Laboratory data

V7Se8 (NiAs derivative) | measured | magnetic order antiferromagnetic
PrBa2Cu3O7 (Pr sublattice, approximate oxygen content) | measured | magnetic order antiferromagnetic
MoF3 (rhombohedral VF3 type) | measured | magnetic order antiferromagnetic
PrBa2Cu3O6.9 (ceramic, orthorhombic, Pr sublattice) | measured | magnetic order antiferromagnetic
Fe9S10 (hexagonal pyrrhotite, at room temperature; ferrimagnetic above about 200 C) | measured | magnetic order antiferromagnetic
Bi6Ti2.8Fe1.52Mn0.68O18 (film, Aurivillius) | measured | magnetic order ferromagnetic
CeMg3 (Fm-3m, DO3, first-type) | measured | magnetic order antiferromagnetic
GdRuSi (P4/nmm, CeFeSi type) | measured | magnetic order ferromagnetic